Experimental results

- PrNi2Si2 (for Pr): ordered moment (measured) 2.6 μB
- MnAs (P63/mmc, NiAs type, magnitude only, for As): ordered moment (measured) 0.23 μB
- Cr1.83Fe0.17Al (for Cr): ordered moment (measured) 0.42 μB
- NpC0.93 (Fm-3m, powder, NaCl type, ferromagnetic phase, before moment drop at 220 K, for Np): ordered moment (measured) 1.6 μB
- UO2 (antiferromagnetic state, from form-factor fit, for U): ordered moment (measured) 1.78 μB
- PrFeO3 (powder, for Fe, along a, 293 K): ordered moment (measured) 3.73 μB
- CuBrSr2Nb3O10 (powder, helical order, zero field, for Cu, 2 K): ordered moment (measured) 0.79 μB
- Co2SiO4 (Pnma, olivine, for Co): ordered moment (measured) 3.3 μB